Measured properties

- CuAs2O4 (P42/mbc, at 589 nm, trippkeite, in the basal plane): refractive index (experimental) 1.9
- U2V6O21(H2O)15 (at 589 nm, uvanite, biaxial crystal): refractive index (experimental) 1.879
- FePO4(H2O)2 (at 589 nm, strengite, least principal value): refractive index (experimental) 1.73
- AlF3 (film, visible): refractive index (experimental) 1.385
- AgCl (infrared optical material): refractive index (experimental) 2
- Be(OH)2 (at 589 nm, behoite (β, orthorhombic), middle principal value): refractive index (experimental) 1.544
- BaF2 (film, visible): refractive index (experimental) 1.45
- ZnSe (film, at 600 nm, evaporated, substrate at 200 C): refractive index (experimental) 2.54